Values from experiment

compound, source, Curie-Weiss temperature [K]
"Ho2TiMnO7 (Fd-3m, pyrochlore)", lab-measured, 9.5
"Tb (P63/mmc, α, close-packed hexagonal, Curie-Weiss fit above 240 K, along c)", lab-measured, 195
"PrN (Fm-3m, NaCl type)", lab-measured, -11
"TiF3 (R-3c, VF3 type)", lab-measured, -10
"(Mo0.6Re0.4)0.99Fe0.01 (Im-3m, bcc)", lab-measured, -5
Dy2(SO4)3(H2O)8, lab-measured, -5
"Pb0.944Gd0.056Te (Fm-3m, NaCl structure, n-type, Curie-Weiss fit over 20-200 K)", lab-measured, -1.8
"UN (Fm-3m, NaCl type)", lab-measured, -320